formula	linear thermal expansion coefficient (experimental) [10⁻⁶/K]
Ag (polycrystal, 293 to 773 K)	20.7
WSi2 (I4/mmm, C11b)	8.28
Se (amorphous, 273 to 294 K)	48.7
VO2 (P21/c, monoclinic, low-temperature, average over directions, 290 to 335 K)	6.4
C (graphite, along a, 300 K)	-1
Ti (polycrystal, commercial purity, ASTM grade 1, 273 to 373 K)	8.6
ZrN (fcc)	7.24
Bi2Sr2CaCu2O8 (along c, 293 K)	18
Ti2AlC	8.8
ZrB2 (1273 to 2273 K)	6.5
Ta2O5 (β, orthorhombic)	2
KNO3 (paraelectric, calcite type, in the basal plane, 423 K)	-8.52
Mg (polycrystal, hexagonal, 298 K)	25.8
Ca0.015Mg0.305Fe0.68SiO3 (clinohypersthene, along a, 293 to 973 K)	16.2
SiO2 (quartz, along c, 500 K)	11.4
SiO2 (amorphous, synthetic fused silica, 323 to 473 K)	0.6
La0.89Sr0.10MnO3 (298 to 1373 K)	12
B4C (R-3m, rhombohedral, 301 to 2043 K)	5.71
Bi	13.7
Mn3Zn0.96N (polycrystal, M_NTE antiferromagnetic antiperovskite, 125 to 185 K)	-0.137
HfB2 (P6/mmm, AlB2 type, temperature range uncertain, 273 to 1273 K)	5.3
PbTh(VO4)2 (β, zircon type, tetragonal, along a, 573 K)	2
Al0.5Ga0.5PO4 (powder, low-cristobalite, along c)	30.4
Fe2O3 (R-3c, hematite (α), corundum type, along c, 296 to 673 K)	8
Al2O3 (ceramic, 99.5% Al2O3, dense, 1073 to 1273 K)	9.4
Al0.8Ga0.2PO4 (powder, low-cristobalite, along a)	23
InAs (298 K)	4.52
Sc2(WO4)3 (orthorhombic, average macroscopic value, includes microstructural effects, 303 to 1073 K)	-5.6
Ta (bcc)	6
SiO2 (amorphous, undoped silica)	0.6
U (γ, 1200 K)	21.3
HfV2	9.9